Experimental results

According to lab measurements, Si (intrinsic, Ge powder source, for Ge) has an activation energy of diffusion of 5.28 eV.
According to lab measurements, Cr (solid solution, for C, 1073 to 1773 K) has an activation energy of diffusion of 1.2142 eV.